Values from experiment

Measurements on V7O13 (triclinic, P-1 cell, 298 K) yield a unit cell of a = 5.439 Å, b = 7.005 Å, c = 35.516 Å. Measurements on PrTi2Al20 (Fd-3m, CeCr2Al20 type, 298 K) yield a unit cell of a = 14.723 Å. Measurements on Pu (γ, 531 K) yield a unit cell of a = 3.156 Å, b = 5.774 Å, c = 10.183 Å. By experiment, one obtains for NaTaO3 (orthorhombic CdTiO3 type, Pc21n setting) a unit cell of a = 5.494 Å, c = 5.513 Å. Measurements on NaCrF4 (monoclinic, 298 K) yield a unit cell of a = 7.81 Å, b = 5.31 Å, c = 7.39 Å. By experiment, one obtains for EuSO4 (powder) a unit cell of b = 5.333 Å. By experiment, one obtains for Nb2Al (tetragonal) a unit cell of a = 9.963 Å. By experiment, one obtains for RbCuZnS2 (tetragonal, along a) a unit cell of a = 3.96 Å. Measurements on (NH4)2.77Rb0.23Ga2(PO4)3 (monoclinic) yield a unit cell of a = 13.378 Å, b = 10.326 Å, c = 9.02 Å. Measurements on TiTc (Pm-3m, CsCl type, annealed at 700 °C) yield a unit cell of a = 3.11 Å. By experiment, one obtains for Cl2 (113 K) a unit cell of a = 6.29 Å, b = 4.5 Å, c = 8.21 Å. By experiment, one obtains for Y2.838Yb0.162Al5O12 (Ia-3d, garnet, Czochralski grown, 5.4 at.% Yb) a unit cell of a = 12.004 Å. By experiment, one obtains for Nd16Mg96Ni12 (Mg24Nd4Ni3 type) a unit cell of a = 15.342 Å, b = 21.675 Å, c = 9.486 Å. Measurements on Ta5Si3 (T2, tetragonal) yield a unit cell of a = 6.513 Å. By experiment, one obtains for MgCr2O4 (Fd-3m, picrochromite) a unit cell of a = 8.337 Å. Measurements on MnFe0.4Ga1.6O4 (Fd-3m, spinel) yield a unit cell of a = 8.464 Å. Measurements on ZnAl2O4 (Fd-3m, powder, spinel) yield a unit cell of a = 8.089 Å. By experiment, one obtains for Sr(Cr0.5Sb0.5)O3 ((NH4)3FeF6 type) a unit cell of a = 7.862 Å. By experiment, one obtains for CeDyS3 (Gd2S3 type) a unit cell of a = 7.344 Å, b = 3.948 Å, c = 15.278 Å. Measurements on Kr (Fm-3m, fcc, 58 K) yield a unit cell of a = 5.721 Å. By experiment, one obtains for LiV2O5 (δ) a unit cell of a = 11.24 Å, b = 3.6 Å, c = 9.91 Å. By experiment, one obtains for FeCl3 (R-3, molysite) a unit cell of a = 6.056 Å, c = 17.407 Å. By experiment, one obtains for NbCl5 (monoclinic) a unit cell of a = 18.23 Å, b = 17.76 Å, c = 5.86 Å. By experiment, one obtains for GeSe0.775Te0.225 (hexagonal, 298 K) a unit cell of a = 3.805 Å, c = 15.56 Å.